Reported measurements

When CaAl2Si2O8 (P-1, at 589 nm, anorthite, low temperature modification, synthetic, middle principal value) is measured, the refractive index is 1.5834.

When Na10Ca3(SO4)8(H2O)6 (at 589 nm, hydroglauberite, least principal value) is measured, the refractive index is 1.488.

Researchers measured ZnSiF6(H2O)6 (at 589 nm, along c, 298 K) and found that its refractive index is 1.3956.

When Ca3(VO4)2 (R3c, at 579.07 nm, II, trigonal, along c, 295 K) is measured, the refractive index is 1.8704.